Experimental results

Task: give the experimental result for In (along [100]).
Answer: longitudinal speed of sound 2.47 km/s

Task: give the experimental result for NaAlSi3O8 (albite, mean value for mineral).
Answer: longitudinal speed of sound 6.06 km/s